Experimental results

formula & method & melting point [K] \\
\hline
HfO2 & experiment & 3085 \\
Bi2Te3 (congruent) & experiment & 858 \\
HfC (Fm-3m, NaCl structure) & experiment & 4160 \\
Na2Si2O5 (orthorhombic) & experiment & 1147 \\